Experimental results

- Ni (for Pt, 1354 to 1481 K): diffusion prefactor D0 (measured) 2.5 cm²/s
- Ti (polycrystal, β, first of two listed Arrhenius terms, for V, 1173 to 1818 K): diffusion prefactor D0 (measured) 0.00031 cm²/s
- Ag3Sn (polycrystal, for Sn, 473 to 673 K): diffusion prefactor D0 (measured) 0.000401 cm²/s
- SiO2 (amorphous, film, ion implanted, O2 ambient, for As): diffusion prefactor D0 (measured) 0.037 cm²/s
- Ti (β, dilute, below 1940 K, for O): diffusion prefactor D0 (measured) 1.6 cm²/s
- Fe (Fm-3m, polycrystal, γ, for S, 1223 to 1523 K): diffusion prefactor D0 (measured) 1.7 cm²/s
- Cu (substitutional impurity, for Ag): diffusion prefactor D0 (measured) 0.63 cm²/s
- Ti (α, for O, 1205 to 1415 K): diffusion prefactor D0 (measured) 0.778 cm²/s